Values from experiment

[measured] Al (polycrystal, hard-drawn): Young's modulus = 68 GPa
[measured] Al (film, 0.2 um thick, 296 K): Young's modulus = 74.6 GPa
[measured] Pd0.948Rh0.052 (298 K): Young's modulus = 133.4 GPa
[measured] Be (polycrystal, commercial wire): Young's modulus = 300 GPa
[measured] Nb (polycrystal, 293 K): Young's modulus = 104.8 GPa
[measured] Sn: Young's modulus = 46.9 GPa
[measured] AuSn2 (interfacial layer): Young's modulus = 103 GPa
[measured] Si3N4 (single crystal or bulk): Young's modulus = 385 GPa
[measured] SiC (approximate, isotropic, 293 K): Young's modulus = 469 GPa
[measured] Fe (polycrystal, 300 K): Young's modulus = 214.5 GPa
[measured] Ti0.56Nb0.44 (95% cold worked, aged 10 h at 350-400 C class treatment (400 C)): Young's modulus = 82.8 GPa
[measured] Au (fcc, low-temperature limit): Young's modulus = 83.19 GPa
[measured] Al67Ti25Ni8 (Pm-3m, L1_2): Young's modulus = 188 GPa
[measured] Al2O3 (1573 K): Young's modulus = 320 GPa
[measured] Ce: Young's modulus = 30.01 GPa
[measured] Al2O3 (ceramic, 99.5% dense): Young's modulus = 400 GPa